Laboratory data

## CdSe (cadmoselite, hexagonal, 298 K)
Lab-measured results
density: 5.673 g/cm³

## Ca2Mn(PO4)2(H2O)2 (P-1, fairfieldite, measured specific gravity)
Lab-measured results
density: 3.08 g/cm³

## K2Ca4Al2Be4Si24O60(H2O) (milarite)
Lab-measured results
density: 2.6 g/cm³

## AuSn (P63/mmc, δ, NiAs type)
Lab-measured results
density: 11.74 g/cm³

## Na3AlF6 (cryolite, from specific gravity)
Lab-measured results
density: 2.97 g/cm³

## CaHPO4
Lab-measured results
density: 2.89 g/cm³

## Si (diamond structure)
Lab-measured results
density: 2.35 g/cm³

## Rb (given as specific gravity)
Lab-measured results
density: 1.532 g/cm³

## OsP2
Lab-measured results
density: 9.541 g/cm³

## FeNi2S4 (violarite, 298 K)
Lab-measured results
density: 4.725 g/cm³

## Co(NH3)6(ReO4)3(H2O)2 (298 K)
Lab-measured results
density: 3.329 g/cm³

## KCl
Lab-measured results
density: 2 g/cm³

## V5Si3 (I4/mcm, tetragonal)
Lab-measured results
density: 5.36 g/cm³

## Pr2Fe14B (X-ray density)
Lab-measured results
density: 7.49 g/cm³

## Pt (99.9% pure)
Lab-measured results
density: 21.45 g/cm³

## CoSbS (P213, ullmannite type, high-pressure modification, 298 K)
Lab-measured results
density: 7.08 g/cm³

## Ca10(PO4)6(OH)2 (theoretical density)
Lab-measured results
density: 3.16 g/cm³

## SiO2 (β-cristobalite (high cristobalite), high-temperature phase, temperature not clearly stated)
Lab-measured results
density: 2.21 g/cm³

## BaReH9
Lab-measured results
density: 4.86 g/cm³

## Co(IO3)2(H2O)6
Lab-measured results
density: 3.69 g/cm³

## Ca2NaSi3O8(OH) (pectolite)
Lab-measured results
density: 2.87 g/cm³

## Ag2S (alpha, 298 K)
Lab-measured results
density: 7.32 g/cm³

## Mg (polycrystal, 98.5% pure powder, sintered and extruded, 0.13% porosity)
Lab-measured results
density: 1.74 g/cm³

## Si (Fd-3m, diamond, from unit cell)
Lab-measured results
density: 2.329 g/cm³